Experimental results

Lu2Fe14B (8j2 site, for Fe, 298 K) was studied experimentally, and its hyperfine field equals 30.7 T.

Fe2O3 (α, for Fe, 300 K) was studied experimentally, and its hyperfine field equals 51.6 T.

As measured, Y2Fe14B (4c site, for Fe, 298 K) is found to have a hyperfine field of 28.4 T.

K2Sr(FeO4)2 (unresolved sextet, for Fe, 2 K) was studied experimentally, and its hyperfine field equals 8.7 T.

As measured, BiFeO3 (rhombohedrally distorted perovskite, octahedral site 1 of two-sextet fit, for Fe, 298 K) is found to have a hyperfine field of 50.1 T.

CoGa1.2Fe0.8O4 (Fd-3m, spinel, B site, mean, zero applied field, low temperature, for Fe) was studied experimentally, and its hyperfine field equals 52 T.

As measured, Nd2Fe17H2.4 (R-3m, polycrystal, Th2Zn17 type, average over sites, for Fe, 293 K) is found to have a hyperfine field of 22.5 T.

As measured, Fe2O3 (R-3c, powder, hematite, formed in oxidized basalt, for Fe) is found to have a hyperfine field of 51.6 T.

BaFe12O19 (P63/mmc, polycrystal, magnetoplumbite, 2a octahedral site, for Fe, 298 K) was studied experimentally, and its hyperfine field equals 50.4 T.

As measured, Fe2O3 (R-3c, powder, hematite (α), in Fe2(SO4)3 decomposition product, 600 °C for 80 min, for Fe, 298 K) is found to have a hyperfine field of 50.6 T.

Fe3O4 (magnetite, tetrahedral A site, for Fe, 295 K) was studied experimentally, and its hyperfine field equals 49 T.

As measured, Fe0.2Cu0.8 (fcc, average over distribution, nanocrystalline metastable alloy, for Fe, 78 K) is found to have a hyperfine field of 22.05 T.